In the laboratory, Rh (temperature on IPTS-68 scale) shows a melting point of 2236 K.

In the laboratory, Lu (hexagonal) shows a melting point of 1936 K.

In the laboratory, Ti3Al (P63/mmc, α2, D0_19) shows a melting point of 1933 K.

In the laboratory, SiO2 (cristobalite) shows a melting point of 2003 K.

In the laboratory, Pr2O3 (X-type cubic, recommended value) shows a melting point of 2573 K.

In the laboratory, SO2 shows a melting point of 200.5 K.

According to lab measurements, Na4SiO4 has a melting point of 1393 K.

According to lab measurements, HCN has a melting point of 260 K.

In the laboratory, Fe (polycrystal, commercial-purity Armco iron) shows a melting point of 1811 K.

In the laboratory, Kr (cubic) shows a melting point of 115.78 K.

In the laboratory, Eu shows a melting point of 1092 K.

In the laboratory, Sr (β) shows a melting point of 1043 K.